Experimental results

## BaB2O4 (at 532 nm, β, along c, 293 K)
Measured results
refractive index: 1.55

## TiO2 (I41/amd, at 589 nm, anatase, single value)
Measured results
refractive index: 2.55